As measured, HgCl2 (PbCl2 type) is found to have a unit cell of a = 12.768 Å, b = 5.976 Å, c = 4.335 Å.
As measured, Al0.782Ga0.218N (film, wurtzite, strained 1.6 um epitaxial film on silicon, Al content from EDX) is found to have a unit cell of a = 3.134 Å, c = 5.029 Å.
Ag3Sb was studied experimentally, and its unit cell equals a = 2.99 Å, c = 4.82 Å.
As measured, AmH2.67 (cubic, 300 K) is found to have a unit cell of a = 5.338 Å.
Rb2PtCl3F3 (powder, cubic) was studied experimentally, and its unit cell equals a = 9.5 Å.
Ba3(P3O9)2(H2O)6 was studied experimentally, and its unit cell equals a = 7.547 Å, b = 11.975 Å, c = 13.068 Å.
As measured, ZnO (film, epilayer on c-plane sapphire, tensile strained) is found to have a unit cell of a = 3.258 Å, c = 5.195 Å.
As measured, AgCuSe (orthorhombic, phase coexisting with Cu2Se in Ag0.4Cu1.6Se crystal, 473 K) is found to have a unit cell of a = 4.114 Å, b = 20.421 Å, c = 6.3 Å.
TaC (fcc) was studied experimentally, and its unit cell equals a = 4.45 Å.
As measured, Bi2Sr2Ca2Cu3O10 is found to have a unit cell of a = 5.39 Å, b = 5.39 Å, c = 37.1 Å.
NdNi2B2C (I4/mmm, 298 K) was studied experimentally, and its unit cell equals c = 10.081 Å.
As measured, Se (hexagonal, helical chains, 295 K) is found to have a unit cell of a = 4.34 Å, c = 4.95 Å.
As measured, Cs2MnF4 (tetragonal, high-temperature form) is found to have a unit cell of a = 4.31 Å, c = 14.63 Å.
As measured, Ba0.95Sr0.05Ti0.9Zr0.1O3 (ceramic, cubic) is found to have a unit cell of a = 4.025 Å.
As measured, LiCl (Fm-3m, rock-salt, salt in PDMS foam, dry N2, after cooling from 80 C, 298 K) is found to have a unit cell of a = 5.155 Å.
As measured, GaSe (hP8) is found to have a unit cell of a = 3.743 Å, c = 15.92 Å.